Experimental results

GaAs (298 K) | measured | thermal conductivity 58 W/(m K)
SiC (ceramic, 873 K) | measured | thermal conductivity 50 W/(m K)
TiZrHf(P2O7)3 (metal pyrophosphate structure, 300 K) | measured | thermal conductivity 0.78 W/(m K)
W (194.7 K) | measured | thermal conductivity 169 W/(m K)
TeO2 (P41212, paratellurite, in the basal plane) | measured | thermal conductivity 3 W/(m K)
Gd5Si2Ge2 (300 K) | measured | thermal conductivity 5.2 W/(m K)
NaCl (cubic, 300 K) | measured | thermal conductivity 6.5 W/(m K)
Ti (P63/mmc, hcp) | measured | thermal conductivity 22 W/(m K)
Be (polycrystal, 1000 K) | measured | thermal conductivity 91 W/(m K)
SrF2 (85 K) | measured | thermal conductivity 44 W/(m K)
ZrO2 | measured | thermal conductivity 1.3 W/(m K)
Ag (fcc) | measured | thermal conductivity 427 W/(m K)
FeCr2O4 (polycrystal, chromite, 298 K) | measured | thermal conductivity 2.5 W/(m K)
GdCa4O(BO3)3 (along Z (dielectric axis), 289 K) | measured | thermal conductivity 2.4 W/(m K)
NaCl (Fm-3m, rock salt, 273 K) | measured | thermal conductivity 7 W/(m K)
Ge (diamond, 300 K) | measured | thermal conductivity 62 W/(m K)
SiO2 (amorphous, IR grade) | measured | thermal conductivity 1.3 W/(m K)
Sb2Te3 (8.9e+19 carriers per cm³, tetradymite-type, p-type, in the basal plane, 300 K) | measured | thermal conductivity 5 W/(m K)
Al (commercial purity 2S) | measured | thermal conductivity 222 W/(m K)
KCl | measured | thermal conductivity 6.5 W/(m K)
Mg2Al4Si5O18 (ceramic, cordierite, density 2530 kg/m3, 1473 K) | measured | thermal conductivity 2.2 W/(m K)
Fe0.661Ni0.339 (Invar, 35 wt% Ni, 65 wt% Fe, 293 K) | measured | thermal conductivity 11 W/(m K)
CaLa4(SiO4)3O (along a) | measured | thermal conductivity 1.9 W/(m K)
Ni0.78Cr0.22 (293 K) | measured | thermal conductivity 13 W/(m K)